By experiment, one obtains for K0.465Na0.465Li0.07NbO3 (ceramic, 298 K) a static permittivity of 950.
Measurements on CaF2 (Fm-3m, fluorite, at 10^2-10^11 Hz) yield a static permittivity of 6.81.
Measurements on LiTaO3 (clamped, in the basal plane) yield a static permittivity of 42.6.
By experiment, one obtains for CdSe (300 K) a static permittivity of 9.6.
By experiment, one obtains for SrTiO3 (perovskite, 298 K) a static permittivity of 305.
By experiment, one obtains for Al2O3 (ceramic, microwave frequencies, nominal rounded value) a static permittivity of 10.
Measurements on Li2Mg3TiO6 (ceramic, microwave frequency, optimum sintering, some porosity) yield a static permittivity of 13.61.
Measurements on ThO2 (298 K) yield a static permittivity of 18.9.